CsMnF3 (Pm-3m, 3C perovskite) by measurement -> unit cell a = 4.33 Å
Cu2(OH)3Cl (botallackite type) by measurement -> unit cell a = 5.63 Å